Values from experiment

As measured, Pt ((110) face, initial heat, low coverage, for O2, 300 K) is found to have a heat of adsorption of 335 kJ/mol.

As measured, NaCl (second-law, tracer amounts, for PoCl4) is found to have a heat of adsorption of 88 kJ/mol.

As measured, Rh (film, initial heat, polycrystalline evaporated film, for CO) is found to have a heat of adsorption of 192 kJ/mol.

USb3O10 (powder, butadiene, strong adsorption sites, for C4H6) was studied experimentally, and its heat of adsorption equals 97.9 kJ/mol.

As measured, Fe ((110) face, initial heat, low coverage, for H2) is found to have a heat of adsorption of 109 kJ/mol.

As measured, Ni ((100) face, molecular chemisorption, for N2) is found to have a heat of adsorption of 44 kJ/mol.

Ni (film, initial heat, condensed metal film, for C2H4) was studied experimentally, and its heat of adsorption equals 232 kJ/mol.

As measured, Pt ((111) face, initial heat, low coverage, for O2, 300 K) is found to have a heat of adsorption of 340 kJ/mol.

As measured, Mo (initial heat on filament, dissociative, per N2, for N2, 298 K) is found to have a heat of adsorption of 289 kJ/mol.

C (powder, graphite, initial differential heat, atomically clean surface, largely irreversible adsorption, for isoprene (C5H8)) was studied experimentally, and its heat of adsorption equals 100 kJ/mol.

As measured, Fe (polycrystal, initial heat, low coverage, for CO) is found to have a heat of adsorption of 155 kJ/mol.

As measured, SiO2 (quartz column surface, trace coverage in He+O2, adsorbed species inferred, for NpO3) is found to have a heat of adsorption of 124 kJ/mol.

Al (physisorption, approximate, for N2) was studied experimentally, and its heat of adsorption equals 42 kJ/mol.

As measured, W ((211) face, single W adatom binding energy, derived from desorption field, for W) is found to have a heat of adsorption of 670 kJ/mol.

As measured, Fe ((110) face, molecular chemisorbed N2, for N2) is found to have a heat of adsorption of 31 kJ/mol.

Au (for Hg) was studied experimentally, and its heat of adsorption equals 98 kJ/mol.

Rh (molecular adsorption, for CO, 298 K) was studied experimentally, and its heat of adsorption equals 188.3 kJ/mol.

Ir ((111) face, for CO) was studied experimentally, and its heat of adsorption equals 146 kJ/mol.

As measured, C (graphite, desorption energy, coverage below 0.1, for H2, 90 to 140 K) is found to have a heat of adsorption of 5.4 kJ/mol.

Pt (film, zero coverage, film with defects and steps, for H2) was studied experimentally, and its heat of adsorption equals 89 kJ/mol.

As measured, Ni (initial heat of chemisorption, for O2) is found to have a heat of adsorption of 522.7 kJ/mol.

KCl ((111) face, for Ar) was studied experimentally, and its heat of adsorption equals 10.3 kJ/mol.

As measured, Mo (chemisorption, for H2) is found to have a heat of adsorption of 167.2 kJ/mol.

As measured, Ge (for Kr) is found to have a heat of adsorption of 16.3 kJ/mol.

W (polycrystal, molecular chemisorption, weaker of two states, for N2) was studied experimentally, and its heat of adsorption equals 37 kJ/mol.

Ir ((100) face, for N2) was studied experimentally, and its heat of adsorption equals 33.6 kJ/mol.

As measured, FeSbO4 (powder, butadiene, strong adsorption sites, for C4H6) is found to have a heat of adsorption of 97.9 kJ/mol.

Ni ((100) face, initial heat, low coverage, for CO) was studied experimentally, and its heat of adsorption equals 125 kJ/mol.

As measured, Rh (polycrystal, zero coverage limit, for O2, 298 K) is found to have a heat of adsorption of 503 kJ/mol.

As measured, Si (chemisorption, for O2) is found to have a heat of adsorption of 961.4 kJ/mol.

Cu (metal-H bond energy, relative to free H atom, for H, 298 K) was studied experimentally, and its heat of adsorption equals 243 kJ/mol.

Pt ((100) face, low coverage, for CO) was studied experimentally, and its heat of adsorption equals 134 kJ/mol.